Reported measurements

composition, source, defect level below the conduction band [eV]
"Si (amorphous, film, hydrogenated a-Si:H, electron irradiated, negatively charged T3- state, for dangling bond, 10 K)", measured, 0.85
"Si (acceptor -/0, supposedly substitutional, for Ag)", measured, 0.54
"Si (donor, interstitial Hf, doped in melt, for Hf)", measured, 0.4
"PbS (donor, for Cu)", measured, 0.02
"SiC (P63mc, 4H, acceptor, hexagonal site, for Cr)", measured, 0.15
"Si (0/- transition, one H atom, hydrogenated p-type Si, for AgH complex)", measured, 0.45
"Si (doubly negative charge state (VV=), n-type epitaxial, ion-implanted, for divacancy)", measured, 0.21
"Si (-/0 transition, for boron interstitial)", measured, 0.45
"GaAs (donor, approximate value, for Se)", measured, 0.006
"Ge (triple acceptor, third level, substitutional, for Au)", measured, 0.04
"InP (+/2+ transition of P_In antisite, for P antisite on In site)", measured, 0.23
"GaN (average of reported trap levels, for N interstitial)", measured, 0.79
"Ge (acceptor, third of three levels, for Au)", measured, 0.04
"GaN (trap from generic Mg-related defect, not the shallow acceptor, for Mg)", measured, 0.355
"SiC (P63mc, film, 4H, likely acceptor, for V)", measured, 0.97
"Si (donor, ionization energy, for As)", measured, 0.05
"Si (donor, neutral pair, for S pair)", measured, 0.18
Si (for Co-H complex), measured, 0.4
"GaP (thermal energy, for Zn-O complex, 300 K)", measured, 0.282
"Si (localized state of isolated stacking faults, for stacking fault)", measured, 0.3
"Si (acceptor, transition to doubly negative state, for divacancy)", measured, 0.21
"C (Fd-3m, film, diamond, donor, thermal activation energy, homoepitaxial layer, for P)", measured, 0.54
"Ge (Fd-3m, diamond, donor, for Li)", measured, 0.009
"ZnO (P63mc, wurtzite, double donor, approximate (±0.2 eV), for O vacancy)", measured, 0.7
"Ge (double acceptor, doubly charged A2-, for Mn)", measured, 0.37
"Si (single donor, substitutional, for P)", measured, 0.04558
"GaN (deep Si-associated trap, not the shallow donor, for Si)", measured, 0.4
"CuInS2 (I-42d, roquesite, donor, for Zn)", measured, 0.025
"Si (interstitial site, one-electron state, for B)", measured, 0.15
"Si (electron trap, for Pd)", measured, 0.22
"Si (donor, for Pt)", measured, 0.85
"SiC (4H, EH7 center, donor, charge transition (0/+), for C vacancy)", measured, 1.55